[lab-measured] NaAlSi2O6 (polycrystal, jadeite, recovered from high pressure, in multiphase aggregate): unit cell = a = 9.431 Å